Values from experiment

Experiment gives GaAs (cubic, 298 K) a band gap of 1.43 eV.
Experiment gives SiC (R3m, 21R, exciton energy gap, at 4.2 or 6 K) a band gap of 2.86 eV.
Experiments find that InN (photoluminescence excitation) has a band gap of 0.7 eV.
Experiments find that GaAs (0 K) has a band gap of 1.52 eV.
Experiment gives CuInTe2 (direct, electroreflectance, 290 K) a band gap of 1.06 eV.
Experiments find that SmS (Fm-3m, rocksalt, n-type, semiconducting phase) has a band gap of 0.15 eV.
Experiments find that AgIO3 (approximate value) has a band gap of 3.4 eV.
Experiment gives C (graphite, 0 K) a band gap of 0.0 eV.